Experimental results

composition, source, Young's modulus [GPa]
"Au (polycrystal, fine bonding wire, from stress-strain curve, 398 K)", lab-measured, 62.7
C (diamond), lab-measured, 1076
W (298 K), lab-measured, 404
"Y2BaCuO5 (Y-211 phase in Bridgman-textured sample, 10 mN load)", lab-measured, 206
Nb (low-temperature limit), lab-measured, 110.87
Mg3Sb2 (approximate value), lab-measured, 41
"Re (P63/mmc, hcp)", lab-measured, 463
"V (Im-3m, bcc, 373 K)", lab-measured, 127